Experimental results

MnO | lab-measured | Néel temperature 116 K
UCuSn (P63/mmc, CaIn2 type) | lab-measured | Néel temperature 60 K